Reported measurements

Q: What activation energy of diffusion has been measured for Cu (polycrystal, for Zn, 1073 to 1313 K)?
A: 188.8 kJ/mol.

Q: What activation energy of diffusion has been measured for Al (dilute, for Cu)?
A: 136 kJ/mol.

Task: give the experimental result for Ni2Mo6S8 (Chevrel phase, for Ni).
Answer: activation energy of diffusion 24 kJ/mol

Task: give the experimental result for W (polycrystal, for U, 1973 to 2473 K).
Answer: activation energy of diffusion 433.3 kJ/mol

Q: What activation energy of diffusion has been measured for Sn (for Sn, along c, 425 to 500 K)?
A: 108.9 kJ/mol.

Task: give the experimental result for TiO2 (P42/mnm, rutile, for Pb).
Answer: activation energy of diffusion 220 kJ/mol

Task: give the experimental result for Fe (Im-3m, bcc, paramagnetic state, for W).
Answer: activation energy of diffusion 243.5 kJ/mol

Task: give the experimental result for Nb (for Ta, 1376 to 2346 K).
Answer: activation energy of diffusion 415 kJ/mol